By experiment, one obtains for Li (sqrt(C44(C11-C12)/2) from single-crystal constants, 300 K) a shear modulus of 3.5 GPa. By experiment, one obtains for Mg1.82Fe0.18SiO4 (Fd-3m, ringwoodite (γ), isotropic aggregate average) a shear modulus of 119 GPa.